| composition | unit cell, lab-measured |
|---|---|
| Sm2O3 (Ia-3, cubic C-type (bixbyite)) | a = 10.934 Å |
| CdS (P63mc, film, wurtzite, nanocrystalline film on silicon nanopillar array, B-doped, B:Cd 0.01 in solution) | a = 4.117 Å, c = 6.732 Å |
| Th (cubic) | a = 5.09 Å |
| Pa2O5 (fluorite-type cubic) | a = 5.455 Å |